Values from experiment

In the laboratory, MgFe2O4 (spinel, 0.27 Mg on A sites) shows a Curie temperature of 325 °C.
In the laboratory, Fe0.492Co0.486V0.022 shows a Curie temperature of 980 °C.
According to lab measurements, CoFe (wairauite) has a Curie temperature of 986 °C.
In the laboratory, NiMn0.02Fe1.35Al0.65O4 (polycrystal) shows a Curie temperature of 310 °C.
In the laboratory, Fe0.9Ru0.1 shows a Curie temperature of 606 °C.
In the laboratory, Mg1.5FeV0.5O4 (Fd-3m, spinel, slowly cooled) shows a Curie temperature of 54 °C.
In the laboratory, Mg1.1333Fe1.8V0.0667O4 (Fd-3m, ceramic, spinel, slowly cooled at 10 C/h) shows a Curie temperature of 302 °C.
According to lab measurements, LaCo5 has a Curie temperature of 567 °C.
According to lab measurements, Fe7Se8 has a Curie temperature of 187 °C.
In the laboratory, Ba0.5Sr0.5Fe11.6Zn0.2Ti0.2O19 (powder) shows a Curie temperature of 440 °C.
In the laboratory, Co0.75Fe2.25O4 (Fd-3m, spinel) shows a Curie temperature of 530 °C.
In the laboratory, FeBe2 (P63/mmc, MgZn2 type) shows a Curie temperature of 521 °C.
In the laboratory, Mn0.74Zn0.44Fe1.82O4.01 shows a Curie temperature of 71.5 °C.
According to lab measurements, Fe3C has a Curie temperature of 212 °C.
In the laboratory, NiCo2O4 (spinel) shows a Curie temperature of 77 °C.
In the laboratory, Mn0.5Zn0.5Fe2O4 (spinel) shows a Curie temperature of 100 °C.
In the laboratory, Fe (electrolytic iron) shows a Curie temperature of 769 °C.
In the laboratory, Fe80Mo12Sm8 (I4/mmm, ThMn12 type) shows a Curie temperature of 200 °C.
In the laboratory, Sr2CrMoO6 (ordered perovskite) shows a Curie temperature of 200 °C.
According to lab measurements, Co0.8Cr0.2 (bulk alloy, approximate) has a Curie temperature of 150 °C.
According to lab measurements, Ni0.9122Si0.0878 (solid solution) has a Curie temperature of 19 °C.
According to lab measurements, Cu0.5Fe2.5O4 (Fd-3m, polycrystal, spinel, quenched from 1150 °C) has a Curie temperature of 348 °C.
According to lab measurements, Fe2O3 (γ, spinel) has a Curie temperature of 680 °C.
According to lab measurements, Ni (coarse-grained, same value in nanocrystalline state) has a Curie temperature of 360 °C.